Laboratory data

Task: give the experimental result for C (Fd-3m, diamond, synthetic type IIA, 0.07% C13, 298 K).
Answer: thermal conductivity 32 W/(cm K)

Q: What thermal conductivity has been measured for Dy (along c, 298 K)?
A: 0.12 W/(cm K).

Task: give the experimental result for SiC (mixed 6H and 15R, p-type, heavily doped, impurity 4e19 per cm3, in the basal plane, 195 K).
Answer: thermal conductivity 1.4 W/(cm K)

Q: What thermal conductivity has been measured for Pb (500 K)?
A: 0.33 W/(cm K).

Q: What thermal conductivity has been measured for C (diamond, type IIa, 200 K)?
A: 40 W/(cm K).

Q: What thermal conductivity has been measured for Al0.3Ga0.7As (300 K)?
A: 0.13 W/(cm K).

Q: What thermal conductivity has been measured for Ge (solid near its melting point)?
A: 0.16 W/(cm K).

Q: What thermal conductivity has been measured for CaO (ceramic, 91% dense (8.75% porosity), 512.2 K)?
A: 0.098 W/(cm K).

Task: give the experimental result for Ga0.47In0.53As (F-43m, zincblende, 300 K).
Answer: thermal conductivity 0.05 W/(cm K)

Q: What thermal conductivity has been measured for GaN (film, 1.6e+17 carriers per cm³, n-type, HVPE film on sapphire, 300 K)?
A: 1.6 W/(cm K).

Q: What thermal conductivity has been measured for SiC (P63mc, 6H, n-type, N impurity 1e17 per cm3, in the basal plane, 300 K)?
A: 4.9 W/(cm K).

Q: What thermal conductivity has been measured for SrO (Fm-3m, rocksalt, 298 K)?
A: 0.12 W/(cm K).

Task: give the experimental result for Ag (700 K).
Answer: thermal conductivity 4 W/(cm K)

Task: give the experimental result for PbTe (cubic, 100 K).
Answer: thermal conductivity 0.08 W/(cm K)

Q: What thermal conductivity has been measured for W (bcc, 500 K)?
A: 1.5 W/(cm K).

Q: What thermal conductivity has been measured for ZrO2 (500 K)?
A: 0.02 W/(cm K).

Task: give the experimental result for Cu (99.999+% pure, recommended value, 80 K).
Answer: thermal conductivity 5.7 W/(cm K)

Task: give the experimental result for LiAlSi2O6 (ceramic, β-spodumene, 10% apparent porosity, 398.2 K).
Answer: thermal conductivity 0.011 W/(cm K)

Task: give the experimental result for UO2.045 (ceramic, 96% dense, not corrected for porosity, 441 K).
Answer: thermal conductivity 0.034 W/(cm K)

Task: give the experimental result for Al2O3 (R-3c, sapphire).
Answer: thermal conductivity 0.44 W/(cm K)

Q: What thermal conductivity has been measured for SnO2 (ceramic, 98 wt% SnO2, bulk density 6.56 g/cm3, 382.8 K)?
A: 0.24 W/(cm K).

Task: give the experimental result for C (Fd-3m, diamond, high purity, 300 K).
Answer: thermal conductivity 20 W/(cm K)

Q: What thermal conductivity has been measured for BaO (Fm-3m, rocksalt, 298 K)?
A: 0.023 W/(cm K).

Q: What thermal conductivity has been measured for Th (Fm-3m, fcc, 298 K)?
A: 0.54 W/(cm K).